Measured properties

ZnBr2 (298 K) by measurement -> heat capacity 65 J/(mol K)
Gd3Sc2Ga3O12 (Cr-doped) by measurement -> heat capacity 388 J/(mol K)
C (Fd-3m, diamond, 300 K) by measurement -> heat capacity 6.2 J/(mol K)
Fe (298 K) by measurement -> heat capacity 25 J/(mol K)
SiS2 (298 K) by measurement -> heat capacity 78 J/(mol K)
CaS (Fm-3m, oldhamite, 298 K) by measurement -> heat capacity 47 J/(mol K)
VO (298 K) by measurement -> heat capacity 45 J/(mol K)
VCl3 (298 K) by measurement -> heat capacity 93 J/(mol K)
Ca (II, 298 K) by measurement -> heat capacity 26 J/(mol K)
Cr2(SO4)3(H2O)5 (323 K) by measurement -> heat capacity 403 J/(mol K)
Tb (293 K) by measurement -> heat capacity 29 J/(mol K)
TiO2 (purity 99.6%, sample density 4.01 g/cm3, 296 K) by measurement -> heat capacity 55 J/(mol K)
Ti (mean over 0-100 C, 273 to 373 K) by measurement -> heat capacity 27 J/(mol K)
BaUO4 (Pbcm, orthorhombic, 300 K) by measurement -> heat capacity 144 J/(mol K)
Ta (listed as c_v, 293 K) by measurement -> heat capacity 25 J/(mol K)
WCl4 (298 K) by measurement -> heat capacity 130 J/(mol K)